[experimental] SiC (at 633 nm): refractive index = 2.63
[experimental] LiIO3 (at 589 nm, hexagonal, along c, 298 K): refractive index = 1.74